[measured] MgO (O 1s, average of database entries, for O): core-level binding energy = 530.7 eV
[measured] Ni (2p3/2, for Ni): core-level binding energy = 852.5 eV
[measured] S (3s, for S): core-level binding energy = 18 eV
[measured] Si (K (1s), for Si): core-level binding energy = 1839 eV
[measured] KI (3p1/2, for I): core-level binding energy = 930 eV
[measured] Y0.95Ca0.05MnO3 (2p3/2, C 1s at 284.8 eV, for Mn): core-level binding energy = 642 eV
[measured] W2C (C 1s, for C): core-level binding energy = 284.1 eV
[measured] Ra (4f7/2, for Ra): core-level binding energy = 299 eV